Measured properties

- GaN (donor, n-type, 1 MeV electron irradiated, proposed identity, for N vacancy-N interstitial complex): defect level below the conduction band (measured) 0.18 eV
- Si (for oxygen-vacancy pair): defect level below the conduction band (measured) 0.16 eV
- SiC (4H, EH6 centre, donor, n-type 20 um epilayer, for C vacancy): defect level below the conduction band (measured) 1.316 eV
- C (Fd-3m, diamond, NV- ground state, NV-/NV0 photoionisation, for nitrogen-vacancy centre): defect level below the conduction band (measured) 2.58 eV
- Si (interstitial, -/0 transition, emission activation energy, for B): defect level below the conduction band (measured) 0.45 eV
- Ge (for Au): defect level below the conduction band (measured) 0.18 eV
- Si (donor, for Li-O complex): defect level below the conduction band (measured) 0.039 eV
- GaAs (deep donor EL2, thermal activation energy of electron concentration, for As antisite on Ga site): defect level below the conduction band (measured) 0.8 eV
- GaAs (simple donor, ionization energy, for C): defect level below the conduction band (measured) 0.006 eV
- SiC (P63mc, 4H, acceptor, V1/V2 centre, for V): defect level below the conduction band (measured) 0.9 eV
- SiC (P63mc, film, 4H, electron trap, shallower of two Ti levels, for Ti): defect level below the conduction band (measured) 0.11 eV
- Si (donor, substitutional, ionization energy, for Sb): defect level below the conduction band (measured) 0.039 eV